composition & method & melting point [K] \\
\hline
ZnBr2 & experiment & 675.2 \\
Eu2O3 (X-type cubic, recommended value) & experiment & 2623 \\
HBr (solid) & experiment & 186.4 \\
Ba(OH)2 (orthorhombic) & experiment & 681 \\